Experimental results

| formula | piezoelectric coefficient e11 [C/m²], lab-measured |
|---|---|
| BaMgF4 (isothermal, 293 K) | 0.61 |